| compound | linear thermal expansion coefficient [10⁻⁶/K], experimental |
|---|---|
| Al2O3 (polycrystal, alpha) | 8.5 |
| Al2SiO4F2 (topaz, along b, 298 K) | 3.8 |
| Al4.78Si1.22O9.61 (mullite, along a, 573 to 1273 K) | 4.5 |
| BaAl2Si2O8 (hexacelsian, 573 to 1273 K) | 8 |
| C (graphite, highly oriented pyrolytic graphite, in the basal plane, 200 K) | -0.8 |
| Sr | 22 |
| Al2O3 (673 K) | 8 |
| Au | 15 |